Experimental results

V (300 K) by measurement -> resistivity 20.2 μΩ cm
Cs (electrical conductivity, 273 K) by measurement -> resistivity 17.9 μΩ cm
Al (ideal pure strain-free limit, residual resistivity subtracted, 273 K) by measurement -> resistivity 2.5 μΩ cm
Mo (polycrystal, 1473.2 K) by measurement -> resistivity 37.2 μΩ cm
Pd2Si (film, electron-beam reacted film on Si) by measurement -> resistivity 38.5 μΩ cm
Cd (298 K) by measurement -> resistivity 7.4 μΩ cm
Ba (99.5% purity, 300 K) by measurement -> resistivity 34.3 μΩ cm
Pd (1200 K) by measurement -> resistivity 36.21 μΩ cm
Al (polycrystal, 99.992% Al, annealed sheet) by measurement -> resistivity 2.68 μΩ cm
Cu (polycrystal, electrolytic tough pitch, 99.9% min, 293 K) by measurement -> resistivity 1.71 μΩ cm
Nb0.85Zr0.15 (polycrystal, alloy wire, 200 K) by measurement -> resistivity 25 μΩ cm
Fe0.942Si0.058 (silicon steel, 3 wt% Si) by measurement -> resistivity 45 μΩ cm